- NbC (carbide grains in as-cast high-chromium white iron, 1.79% Nb, 298 K): Vickers hardness (measured) 2320 kgf/mm²
- PuZn8: Vickers hardness (measured) 385 kgf/mm²